Experimental results

Experiment gives Bi4Si3O12 (I-43d, eulytite, calculated from X-ray cell) a density of 6.76 g/cm³.

Experiments find that Lu3Al5O12 (Ia-3d, garnet) has a density of 6.73 g/cm³.

Experiments find that Ba(B(OH)4)2(H2O) (P21/c, powder) has a density of 2.77 g/cm³.

Experiment gives Co8.52Fe8.04Th2.22 (R-3m, powder, modified Th2Zn17 type, X-ray density) a density of 9.33 g/cm³.

Experiments find that YbNi5 (P6/mmm, CaCu5 type, X-ray density from lattice constants) has a density of 9.65 g/cm³.

Experiments find that Pb3MgNb2O9 has a density of 8.02 g/cm³.

Experiments find that Ir has a density of 22.82 g/cm³.

Experiments find that Rb2Mg(MoO4)2(H2O)2 (P21/c, powder) has a density of 3.42 g/cm³.

Experiments find that ZnSiAs2 (298 K) has a density of 4.69 g/cm³.

Experiments find that Cr (average of reported range) has a density of 7.19 g/cm³.

Experiments find that CuFeS2 (chalcopyrite, average for mineral) has a density of 4.2 g/cm³.

Experiments find that GeS2 (amorphous) has a density of 2.68 g/cm³.

Experiment gives BaAl2Si2O8 (celsian) a density of 3.34 g/cm³.

Experiment gives PbU4O13(H2O)4 (Cmc21, fourmarierite, measured specific gravity) a density of 5.74 g/cm³.

Experiment gives ZrV2O7 (Pa-3, ceramic, cubic, 773 K) a density of 2.9995 g/cm³.

Experiments find that LiAlSiO4 (eucryptite) has a density of 2.67 g/cm³.